{"formula": "SiO2 (β quartz, mean from 25 C, includes α-β transition, 298 to 1273 K)", "source": "lab-measured", "linear thermal expansion coefficient [10⁻⁶/K]": 14.58}
{"formula": "Ti (commercially pure, 99.0%, 294 to 373 K)", "source": "lab-measured", "linear thermal expansion coefficient [10⁻⁶/K]": 8.64}
{"formula": "Zr2O(PO4)2 (powder, β, along b, 298 to 1273 K)", "source": "lab-measured", "linear thermal expansion coefficient [10⁻⁶/K]": -3.6}
{"formula": "Lu (hcp)", "source": "lab-measured", "linear thermal expansion coefficient [10⁻⁶/K]": 9.9}
{"formula": "ZnO (approximate value, along a, 673 to 1473 K)", "source": "lab-measured", "linear thermal expansion coefficient [10⁻⁶/K]": 9}
{"formula": "Ti2CS (Ti4C2S2 type, along c, 298 to 1222 K)", "source": "lab-measured", "linear thermal expansion coefficient [10⁻⁶/K]": 8.82}
{"formula": "KI", "source": "lab-measured", "linear thermal expansion coefficient [10⁻⁶/K]": 40.3}
{"formula": "KBr (73 K)", "source": "lab-measured", "linear thermal expansion coefficient [10⁻⁶/K]": 24.5}